- Ir (polycrystal, 298 K): shear modulus (measured) 225 GPa
- SiC (ceramic, 99.99% pure): shear modulus (measured) 181 GPa
- W (same in all directions): shear modulus (measured) 152 GPa
- SiC (ceramic, approximate value): shear modulus (measured) 190 GPa
- BaF2 (polycrystal, cubic, 293 K): shear modulus (measured) 25 GPa
- Sn (I41/amd, polycrystal, white tin (β)): shear modulus (measured) 16 GPa
- MgBaF4 (orthorhombic, Hill average of single-crystal constants, 293 K): shear modulus (measured) 33.18 GPa
- CaF2 (Fm-3m, polycrystal, fluorite, natural quasi-isotropic mineral sample): shear modulus (measured) 42 GPa
- In (I4/mmm, A6 (tetragonal)): shear modulus (measured) 3.63 GPa
- Be: shear modulus (measured) 147 GPa
- Al2SiO5 (andalusite, isotropic average, 298 K): shear modulus (measured) 99.1 GPa
- BaZrO3 (cubic perovskite): shear modulus (measured) 103 GPa
- Mg2SiO4 (Imma, wadsleyite, anhydrous, 298 K): shear modulus (measured) 115 GPa
- MgSiO3 (Pnma, perovskite, 298 K): shear modulus (measured) 175 GPa
- Sc (hcp): shear modulus (measured) 29.1 GPa
- RbCl (polycrystal, cubic, polycrystalline average calculated from single-crystal elastic data, 293 K): shear modulus (measured) 7.5 GPa
- NiFe2O4 (polycrystal, 298 K): shear modulus (measured) 73.4 GPa
- TiC0.91 (isotropic average from single-crystal stiffnesses, 298 K): shear modulus (measured) 186 GPa
- Cu (approximate value): shear modulus (measured) 46 GPa
- Fe (polycrystal, α): shear modulus (measured) 82.4 GPa
- W (apparently single-crystal C44, not polycrystal average): shear modulus (measured) 151 GPa
- NaCl (Fm-3m, rock salt, Hill average from single-crystal constants, 300 K): shear modulus (measured) 14.35 GPa
- H2O (ice I, 270 K): shear modulus (measured) 3.4 GPa
- Ba: shear modulus (measured) 4.91 GPa